## Si (2s, relative to valence band top, for Si)
Experimental results
core-level binding energy: 149.8 eV

## Ba0.9Ca0.1Mn0.7Cu0.3O3 (Mn 2p3/2, deconvoluted Mn(IV) component, nominal composition, for Mn)
Experimental results
core-level binding energy: 642.4 eV

## Sb (4p3/2, for Sb)
Experimental results
core-level binding energy: 95.6 eV

## Pr (3d3/2, for Pr)
Experimental results
core-level binding energy: 948.3 eV

## Se (3d5/2, relative to valence band top, for Se)
Experimental results
core-level binding energy: 54.6 eV

## U3O8 (4f7/2, U6+ component from peak fit, for U)
Experimental results
core-level binding energy: 382.9 eV

## Ba3(VO4)2 (powder, O 1s, for O)
Experimental results
core-level binding energy: 529.5 eV

## Ta (3s, for Ta)
Experimental results
core-level binding energy: 2708 eV